[measured] P2O5 (amorphous, d line): Abbe number = 61
[measured] ZnS (ceramic, far-infrared band, not visible): Abbe number = 23
[measured] BaF2: Abbe number = 81.8
[measured] NaCl (infrared, from indices at 3, 4 and 5 um): Abbe number = 94
[measured] ZnS (film): Abbe number = 17
[measured] SrTiO3: Abbe number = 12.8
[measured] GaAs (infrared Abbe number for 8-12 micron band): Abbe number = 110
[measured] MgO (infrared Abbe number for 3-5 micron band): Abbe number = 12
[measured] CaF2 (fluorite, e line, F' and C' lines, 293 K): Abbe number = 94.7
[measured] SiO2 (amorphous, vitreous silica, Corning 7940 fused silica): Abbe number = 67.8
[measured] CaF2 (Fm-3m, fluorite): Abbe number = 95.4
[measured] ZnSe: Abbe number = 9.6
[measured] SiO2 (amorphous, fused silica, flame hydrolysis (wet), Type III): Abbe number = 67.9
[measured] B2O3 (amorphous, e line): Abbe number = 58
[measured] ZnS (for 8-12 um infrared band, not visible): Abbe number = 23
[measured] Al2O3 (R-3c, corundum, along c): Abbe number = 73.1
[measured] CaF2 (cubic): Abbe number = 95
[measured] CaCO3 (calcite, along c, 293 K): Abbe number = 78.71
[measured] MgF2 (P42/mnm, rutile, in the basal plane): Abbe number = 106.21
[measured] SrF2 (Fm-3m, fluorite): Abbe number = 91.582